## TiB2 (hexagonal)
Experimental results
resistivity: 14 μΩ cm

## CoSi2 (film, epitaxial single-crystal film, MBE)
Experimental results
resistivity: 10 μΩ cm

## Ru (298 K)
Experimental results
resistivity: 7.5 μΩ cm

## Pt (residual resistivity subtracted, 150 K)
Experimental results
resistivity: 4.78 μΩ cm